As measured, Mn4N (Pm-3m, Fe4N type) is found to have a unit cell of a = 3.857 Å.

Ag2F (P-3m1, anti-CdI2 type) was studied experimentally, and its unit cell equals c = 5.71 Å.

As measured, VC is found to have a unit cell of a = 4.154 Å.

Mo2B5 (rhombohedral) was studied experimentally, and its unit cell equals a = 3.009 Å, c = 20.92 Å.

As measured, TiC0.42N0.46 (Fm-3m, polycrystal, NaCl type) is found to have a unit cell of a = 4.269 Å.

As measured, Se (trigonal, 293 K) is found to have a unit cell of a = 4.364 Å, c = 4.959 Å.

As measured, NdO(OH) (monoclinic) is found to have a unit cell of a = 6.24 Å, b = 3.805 Å, c = 4.39 Å.

As measured, Y0.9Au0.1C1.3 (I-43d, Pu2C3 type, high-pressure high-temperature synthesis) is found to have a unit cell of a = 8.25 Å.

Bi2Sr2CaCu2O8 (tetragonal Bi-2212) was studied experimentally, and its unit cell equals a = 5.39 Å, c = 30.6 Å.

As measured, LiCo0.2Ni0.8O2 (R-3m, powder, α-NaFeO2 type, nominal Li content) is found to have a unit cell of a = 2.868 Å, c = 14.178 Å.

PrNiBN (tetragonal) was studied experimentally, and its unit cell equals a = 3.631 Å, c = 7.613 Å.

As measured, FeZn(SO4)2(OH)(H2O)7 (zincobotryogen) is found to have a unit cell of a = 10.523 Å, b = 17.841 Å, c = 7.137 Å.

AuIn0.7Sb0.3 (P63/mmc, NiAs type, quenched high-temperature phase) was studied experimentally, and its unit cell equals a = 4.301 Å, c = 5.535 Å.

As measured, BeAl2O4 (chrysoberyl) is found to have a unit cell of a = 4.424 Å, b = 9.396 Å, c = 5.471 Å.

As measured, Cd4SiSe6 (α, monoclinic) is found to have a unit cell of c = 12.82 Å.

Na2KSb (Fm-3m, film, DO3 type, cubic) was studied experimentally, and its unit cell equals a = 7.74 Å.